In the laboratory, V (for V-V, 298 K) shows a bond length of 2.619 Å.

According to lab measurements, IrAs3 (Im-3, skutterudite, for Ir-As, 298 K) has a bond length of 2.44 Å.